- NdFe2Ge2: Néel temperature (lab-measured) 13 K
- SrTb2S4: Néel temperature (lab-measured) 6 K